Au (1073 K) | experimental | resistivity 9.0909 μΩ cm
Cu (oxygen-free 99.95%, annealed, RRR about 160, 293 K) | experimental | resistivity 1.68 μΩ cm
Au (573.2 K) | experimental | resistivity 4.61 μΩ cm
TiB2 (1273 K) | experimental | resistivity 56 μΩ cm
Mo | experimental | resistivity 5.22 μΩ cm
TiC (Fm-3m, NaCl type) | experimental | resistivity 60 μΩ cm
Al (293 K) | experimental | resistivity 2.74 μΩ cm
Ni (fcc) | experimental | resistivity 6.05 μΩ cm
Cu (polycrystal, electrodeposited, sulfate bath, no addition agents) | experimental | resistivity 1.72 μΩ cm
Rb (ideal, residual resistivity subtracted, 150 K) | experimental | resistivity 5.466 μΩ cm
Ti3AlC2 (300 K) | experimental | resistivity 28.7 μΩ cm
Pd2Si (in the basal plane, 293 K) | experimental | resistivity 18.91 μΩ cm
Eu (ideal, residual resistivity subtracted, 80 K) | experimental | resistivity 61 μΩ cm
Ni (printed as conductivity, 273 K) | experimental | resistivity 6.25 μΩ cm
Cu0.715Pd0.285 (273 K) | experimental | resistivity 21.73 μΩ cm
Re (hcp) | experimental | resistivity 18.5 μΩ cm
Pt (1673 K) | experimental | resistivity 53.35 μΩ cm
Ni (293 K) | experimental | resistivity 6.94 μΩ cm
Fe (conductivity, at zero frequency, 298 K) | experimental | resistivity 9.71 μΩ cm
Pt0.747Ir0.253 (nominal composition, converted from wt%) | experimental | resistivity 33 μΩ cm
TaSi2 (high-purity bulk) | experimental | resistivity 35 μΩ cm
Na (Im-3m, bcc, limit for highest purity, annealed, 273 K) | experimental | resistivity 4.27 μΩ cm
Pt0.807Ru0.193 (nominal composition, converted from wt%) | experimental | resistivity 43 μΩ cm
W (bulk value) | experimental | resistivity 5.5 μΩ cm